Experimental results

compound, source, formation enthalpy [kJ/mol]
"Ni2SiO4 (olivine, 298 K)", measured, -1396.5
CaSO4(H2O)0.5 (298 K), measured, -1576.7
AgAsSe2 (298 K), measured, -54.4
"NH4ClO4 (orthorhombic, 298 K)", measured, -290.5
Cu(IO3)2 (298 K), measured, -389.5
"Al2S3 (hexagonal, 298 K)", measured, -723.8
ThO2 (298 K), measured, -1230.5
"TlF (rhomb, 298 K)", measured, -325.5
Ag3AsO4, measured, -634.6
PdO, measured, -115
ZrB2, measured, -301.7
"ZnBr2 (I41/acd, 298 K)", measured, -329.7